Laboratory data

compound, source, pressure derivative of the bulk modulus
"Mg2SiO4 (Pnma, olivine, isothermal modulus, Hill average, 298 K)", experimental, 4.9
"Mg2SiO4 (Fd-3m, spinel, isothermal)", experimental, 5